Values from experiment

Q: What melting point has been measured for Cs2S2?
A: 460 °C.

Q: What melting point has been measured for HPF6(H2O)6?
A: 31.5 °C.

Task: give the experimental result for Sb2S3 (Pnma, stibnite).
Answer: melting point 556 °C

Q: What melting point has been measured for Ti (commercially pure (TA2))?
A: 1668 °C.

Task: give the experimental result for Na (bcc).
Answer: melting point 97.8 °C

Q: What melting point has been measured for Be (approximate)?
A: 1284 °C.

Task: give the experimental result for Al2O3 (ceramic, hcp, 99.9% pure).
Answer: melting point 2030 °C

Task: give the experimental result for S (rounded to nearest 10 C).
Answer: melting point 120 °C

Task: give the experimental result for Fe3Si7 (congruent).
Answer: melting point 1220 °C

Q: What melting point has been measured for Ca(NO3)2(H2O)4 (α, congruent, solution composition equals hydrate)?
A: 42.7 °C.

Task: give the experimental result for P4O10 (orthorhombic I).
Answer: melting point 580 °C

Task: give the experimental result for DyNbO4 (approximate).
Answer: melting point 1949 °C

Task: give the experimental result for Ag0.502Mg0.498 (Pm-3m, B2, solidus).
Answer: melting point 820 °C

Task: give the experimental result for SnBr4.
Answer: melting point 26.4 °C

Task: give the experimental result for NaClO3.
Answer: melting point 250 °C

Q: What melting point has been measured for Cd2B2Se5 (incongruent)?
A: 950 °C.